Measured properties

BeAl2O4 (olivine, Hill average from single-crystal constants, 298 K) was studied experimentally, and its transverse speed of sound equals 6.529 km/s.
As measured, MgO(Al2O3)2.61 (Fd-3m, spinel, Hill average from single-crystal elastic constants, 298 K) is found to have a transverse speed of sound of 5.645 km/s.
As measured, Mo (along [100], 293 K) is found to have a transverse speed of sound of 3.29 km/s.
As measured, SiO2 (quartz, BC-cut, hypersound at 1 GHz, along BC-cut direction, 140 K) is found to have a transverse speed of sound of 5.04 km/s.
NaClO3 (along [100], 293 K) was studied experimentally, and its transverse speed of sound equals 2.17 km/s.
As measured, Mg1.9Fe0.1SiO4 (Pnma, polycrystal, olivine structure, bulk density 3.176 g/cm3) is found to have a transverse speed of sound of 4.82 km/s.
Ge (along [111], 293 K) was studied experimentally, and its transverse speed of sound equals 3.04 km/s.
As measured, RbNiF3 (hexagonal, propagation along X axis, c44 shear mode, in the basal plane) is found to have a transverse speed of sound of 2.7 km/s.
SbSI (in the basal plane) was studied experimentally, and its transverse speed of sound equals 1 km/s.
As measured, Y3Fe5O12 (garnet, polarised along [1-10], along [110], 298 K) is found to have a transverse speed of sound of 3.902 km/s.
As measured, Al2O3 (isotropic average from single-crystal moduli, 1300 K) is found to have a transverse speed of sound of 6 km/s.
ZnO (along c) was studied experimentally, and its transverse speed of sound equals 2.73 km/s.
Ni (along [100], 293 K) was studied experimentally, and its transverse speed of sound equals 3.74 km/s.
CdTiO3 (polycrystal, perovskite structure, bulk density 6.331 g/cm3) was studied experimentally, and its transverse speed of sound equals 3.93 km/s.
SiO2 (C2/c, coesite, Hill average from single-crystal constants, 298 K) was studied experimentally, and its transverse speed of sound equals 4.6 km/s.
As measured, Co (hexagonal, polarised along [001], along [100], 293 K) is found to have a transverse speed of sound of 2.93 km/s.
As measured, AlAs (F-43m, zincblende, along [111]) is found to have a transverse speed of sound of 3.27 km/s.
As measured, Si (Fd-3m, diamond, along [100]) is found to have a transverse speed of sound of 5.84 km/s.
As measured, SiO2 (α-quartz, Z-cut plate, shear mode, along c) is found to have a transverse speed of sound of 4.677 km/s.
As measured, (ZrO2)0.88(Y2O3)0.12 (Fm-3m, fluorite, Hill average from single-crystal constants, 298 K) is found to have a transverse speed of sound of 3.77 km/s.
As measured, CaMoO4 (Hill average from single-crystal elastic constants, 293 K) is found to have a transverse speed of sound of 3.06 km/s.
As measured, Mg0.8Fe0.2SiO3 (bronzite, displacement along [100], along [010]) is found to have a transverse speed of sound of 4.812 km/s.
As measured, SiO2 (quartz) is found to have a transverse speed of sound of 4.12 km/s.
BeB2 (ceramic, contains small amount of Be2B, density 2.25 g/cm3) was studied experimentally, and its transverse speed of sound equals 8.28 km/s.